Reported measurements

formula & method & unit cell \\
\hline
La2Pb(GeS4)2 (trigonal) & experiment & a = 9.061 Å, c = 27.187 Å \\
FeO(OH) (lepidocrocite) & experiment & a = 3.86 Å, b = 12.5 Å, c = 3.06 Å \\
Ba(Co0.5Re0.5)O3 ((NH4)3FeF6 type ordered perovskite) & experiment & a = 8.086 Å \\
Ca2SiO4 (γ (calico-olivine)) & experiment & a = 5.078 Å, b = 11.225 Å, c = 6.76 Å \\
ThS (Fm-3m, rock-salt) & experiment & a = 5.68 Å \\
VI2 (P-3m1, CdI2 type, 298 K) & experiment & a = 4.06 Å, c = 6.75 Å \\
Mn56Sb44 & experiment & a = 4.215 Å, c = 5.71 Å \\
Ba2ScO3CoAs (powder) & experiment & a = 4.17 Å, c = 16.773 Å \\
CeAl4 (I4/mmm, D1_3) & experiment & a = 4.38 Å, c = 10.03 Å \\
HgIn2Se4 (I-4, defect chalcopyrite, 298 K) & experiment & a = 5.764 Å, c = 11.8 Å \\
HgI2 (P42/nmc, red, tetragonal (C13)) & experiment & c = 12.45 Å \\
LiGaO2 (orthorhombic) & experiment & a = 5.402 Å, b = 6.372 Å \\
NH4VBP2O8(OH) (monoclinic) & experiment & a = 9.425 Å, b = 8.269 Å, c = 9.697 Å \\
Ni2P (P-62m, Fe2P type, annealed at 700 °C, in Ni-P-Sn multiphase sample) & experiment & c = 3.389 Å \\
YbBe13 (Fm-3c, NaZn13 type) & experiment & a = 10.19 Å \\
TiO0.86 (powder, cubic, quenched from 1000 C, vacancy-containing, 298 K) & experiment & a = 4.185 Å \\
(NPCl2)8 (monoclinic) & experiment & a = 24.7 Å, b = 6.2 Å, c = 20.4 Å \\
Cu3BiS3 (wittichenite) & experiment & a = 7.723 Å, b = 10.395 Å, c = 6.715 Å \\
MgAl(SO4)2F(H2O)18 (wilcoxite) & experiment & a = 14.9 Å, b = 6.65 Å, c = 6.77 Å \\
IrNb3 (Pm-3n, A15) & experiment & a = 5.139 Å \\
U3O7 (β, tetragonal) & experiment & a = 5.363 Å, c = 5.531 Å \\
EuF2 (PbCl2 type, high-pressure form) & experiment & a = 7.435 Å, b = 6.324 Å, c = 3.803 Å \\
La2CoO4 (distorted K2NiF4 type, pseudo-tetragonal cell) & experiment & a = 3.896 Å, c = 12.66 Å \\
NdGaO3 (orthorhombic perovskite) & experiment & a = 5.43 Å \\